Experimental results

According to lab measurements, Ni11As8 (maucherite, tetragonal) has a unit cell of a = 6.87 Å, c = 21.81 Å.

According to lab measurements, CuTeO3(H2O)2 (teineite) has a unit cell of a = 6.63 Å, b = 9.61 Å, c = 7.43 Å.

In the laboratory, NiSe (P63/mmc, NiAs type) shows a unit cell of a = 3.67 Å, c = 5.34 Å.

In the laboratory, ZrMn2 (P63/mmc) shows a unit cell of a = 5.04 Å.

In the laboratory, ZrO2 (tetragonal, face-centred tetragonal cell) shows a unit cell of a = 5.08 Å, c = 5.17 Å.

According to lab measurements, TiCr2 (P63/mmc, MgZn2 type) has a unit cell of a = 4.93 Å, c = 7.96 Å.

According to lab measurements, CaZn2P2 (P-3m1, CaAl2Si2 type) has a unit cell of a = 4.04 Å, c = 6.84 Å.

In the laboratory, LiFeO2 (tetragonal, ordered form with half the c of α, form reported below 400 C) shows a unit cell of a = 4.07 Å, c = 4.28 Å.

In the laboratory, In (body-centred tetragonal) shows a unit cell of a = 3.25 Å, c = 4.95 Å.

In the laboratory, Ba(Y0.5U0.5)O3 (perovskite, (NH4)3FeF6 structure) shows a unit cell of a = 8.69 Å.

According to lab measurements, MgCr2O4 (Fd-3m, spinel) has a unit cell of a = 8.32 Å.

According to lab measurements, KIn2F7 has a unit cell of a = 10.75 Å, b = 8.13 Å, c = 6.61 Å.